Gap
- Lu3Al5O12: 7.0 eV
- LuRu2: 0 eV